Laboratory data

When C (Fd-3m, diamond, type I, 373 K) is measured, the thermal conductivity is 850 W/(m K).
When Cu (373 K) is measured, the thermal conductivity is 377 W/(m K).